Measured properties

| composition | Curie temperature [K], experimental |
|---|---|
| Er0.4Ho0.6Rh4B4 (transition from reentrant superconducting state) | 3.5 |
| Ni41Co9Mn31.5Ga18.5 (martensite) | 263 |
| DyCo3H4.3 (γ hydride) | 18 |
| La0.837Ca0.098Na0.038Mn0.987O3 (perovskite) | 255 |
| NiCr2O4 (spinel) | 60 |
| ThCo5 | 420 |
| La0.7Sr0.3MnO3 | 362 |
| Fe3Si | 808 |
| Ni (Fm-3m, fcc) | 628 |
| CuCr2S4 (Fd-3m, spinel) | 380 |
| HoRh4B4 | 6 |
| NdFe0.8Ni0.2O2.8F0.2 | 675 |
| La0.67Ca0.33MnO3 (Pnma, polycrystal, sol-gel sample) | 270 |
| Bi9Ti3Fe5O27 (ferro-, ferri- or weakly ferromagnetic) | 403 |
| Er (to conical ferromagnetic phase) | 20 |
| MnP (Pnma, MnP type, ferromagnetic above 47 K, double helix below) | 291 |
| Na5Fe3F14 (approximate) | 80 |
| Ni2MnIn | 323 |
| Gd2Fe17 (R-3m, rhombohedral) | 466 |
| Fe0.072Pd0.928 (hydrogen-free) | 168 |
| Y2Co14B | 1020 |
| Y6Fe23 (crystalline compound) | 484 |
| Lu6Fe23 | 485 |
| EuO (Fm-3m, rocksalt, stoichiometric) | 69 |
| Cu0.5Fe2.5O4 | 623 |
| Nd0.5Sr0.45K0.05MnO3 | 296 |
| Fe3Si (Fm-3m, BiF3 type, approximate) | 800 |
| Gd5Si1.985Ge1.985Ga0.03 (monoclinic, lower of two magnetic ordering temperatures, first-order transition) | 286 |
| Fe20C9 | 528 |
| Fe0.91Co0.09Si | 14 |
| Ni0.5Cu0.5 | 110 |
| GdPd (Cmcm, CrB type) | 38 |